{"formula": "Ni0.7841Fe0.1602Mo0.0085Cu0.0221Cr0.0112V0.0138", "source": "experimental", "Curie temperature [°C]": 405}
{"formula": "Mg0.45Cr0.4Fe0.7O2.1 (nominal composition 45MgO-20Cr2O3-35Fe2O3 mol%)", "source": "experimental", "Curie temperature [°C]": 104}
{"formula": "BaFe12O19 (ceramic, approximate)", "source": "experimental", "Curie temperature [°C]": 450}
{"formula": "SrZn2Fe16O27 (P63/mmc, ceramic, W-type, small SrCO3 addition)", "source": "experimental", "Curie temperature [°C]": 349}
{"formula": "NiAl0.25Fe1.75O4 (spinel)", "source": "experimental", "Curie temperature [°C]": 506}
{"formula": "CoPt (approximate)", "source": "experimental", "Curie temperature [°C]": 480}
{"formula": "Fe0.562Ni0.438", "source": "experimental", "Curie temperature [°C]": 440}
{"formula": "FeCr2O4 (spinel)", "source": "experimental", "Curie temperature [°C]": -185}
{"formula": "SrFe12O19 (ceramic, magnetoplumbite)", "source": "experimental", "Curie temperature [°C]": 463}
{"formula": "Mn0.95Ga0.98Ge1.07 (P4/nmm, film, MnAlGe type)", "source": "experimental", "Curie temperature [°C]": 200}
{"formula": "Fe", "source": "experimental", "Curie temperature [°C]": 756}
{"formula": "Ni2MnGa (magnetic shape memory material, martensitic state)", "source": "experimental", "Curie temperature [°C]": 103}